For Zr₂Fe, the band gap is zero. With a band gap of 1.9 eV, ZFO (ZnFe₂O₄) is a semiconductor. Fe₃Sc₂Si₅ is a metal, with no band gap. For PrFe₄As₁₂, the band gap is zero. E_g(Bi₆Fe₂Ti₃O₁₈) = 2.5 eV. BiFeWO₆'s band gap is about 2.35 eV.